Experimental results

compound	unit cell (measured)
FeS2 (Pa-3, film, pyrite, nanocrystalline, sulfurized at 400 °C)	a = 5.417 Å
CsCrF5 (cubic)	a = 8.107 Å
Tl1.84Ba2.1CuO5.70	a = 5.468 Å, b = 5.473 Å, c = 23.238 Å
Ni2P (P-62m, powder, Fe2P type)	a = 5.866 Å
HgBa2CuO4 (P4/mmm, oxygen content 4+δ)	a = 3.883 Å, c = 9.513 Å
Cr2Sn3Se7 (monoclinic layered polymorph)	a = 12.77 Å, b = 3.84 Å, c = 11.79 Å
MnLa3GaS7 (P63)	a = 10.22 Å, c = 6.07 Å
Hg0.8Cd0.2Te (F-43m, zincblende, 300 K)	a = 6.465 Å
Na4Ca4Al7F33 (Im-3m)	a = 10.781 Å
InN	a = 3.53 Å, c = 5.69 Å
CuCe3GeS7 (hexagonal)	c = 5.835 Å
As2O3 (cubic)	a = 11.07 Å
Pb5(AsO4)3Br (P63/m, powder, apatite)	a = 10.31 Å, c = 7.47 Å
BaYSi4N7 (P63mc, powder)	a = 6.055 Å, c = 9.857 Å
CrBr3 (hexagonal, 298 K)	c = 18.3 Å
TiB2 (hexagonal)	a = 3.03 Å, c = 3.229 Å